Experimental results

compound & method & activation energy of diffusion [kJ/mol] \\
\hline
Cu (for Sb, 1049 to 1349 K) & experiment & 180 \\
Ag (for Pt, 1094 to 1232 K) & experiment & 236 \\